Laboratory data

formula & method & bond length [Å] \\
\hline
Ba5Ta4O15 (P-3m1, shortest of several Ta-O distances, for Ta-O) & experiment & 1.86 \\
W0.6N (P63, film, δ_H^IV, for N-N) & experiment & 1.67 \\